## BN (F-43m, polycrystal, cubic, nano-twinned bulk, asymptotic value at loads above 3 N)
Experimental results
Vickers hardness: 108 GPa